Co2SiO4 (Pnma, olivine, to modified spinel, 1473 K) | lab-measured | transition pressure 73 kbar
GaAs (polycrystal, onset under shock compression) | lab-measured | transition pressure 209 kbar
NaAlO2 (ordered wurtzite, to ordered rock-salt structure, 673 K) | lab-measured | transition pressure 40 kbar
HgCl2 (I, to phase IV, second-order, no change in space group) | lab-measured | transition pressure 4.6 kbar
CeP (Fm-3m, B1, to B1 with delocalized f electrons, isostructural) | lab-measured | transition pressure 90 kbar
H2O (ice III, to ice V, 249 K) | lab-measured | transition pressure 3.44 kbar
P (red, to black phosphorus, static, with shear, 298 K) | lab-measured | transition pressure 40 kbar
KC48 (stage 4, to stage 6 with denser C8K in-plane packing, 298 K) | lab-measured | transition pressure 7.9 kbar
SmFCl (P4/nmm, PbFCl type, isostructural electronic transition) | lab-measured | transition pressure 20 kbar
SmS (Fm-3m, NaCl type, to isostructural collapsed golden intermediate-valence phase) | lab-measured | transition pressure 6.5 kbar
Ni2SiO4 (Pnma, olivine, to spinel, at 1000 C, 1273 K) | lab-measured | transition pressure 31 kbar
SmS (approximate; from divalent state to mixed-valence state) | lab-measured | transition pressure 6 kbar